Pb₃Zr₅ is a metal, with no energy gap.

The energy gap of Pb₃Ca is 0 eV, as it is metallic.